Laboratory data

U (293 K) | experimental | thermal conductivity 24.23 W/(m K)
Nb2Be17 (polycrystal, 1366 K) | experimental | thermal conductivity 32.7 W/(m K)
Rh (298 K) | experimental | thermal conductivity 151.2 W/(m K)
Ge0.88Mn0.12Te (polycrystal, 4.5e+21 carriers per cm³, rhombohedral, lattice part, 298 K) | experimental | thermal conductivity 1.7 W/(m K)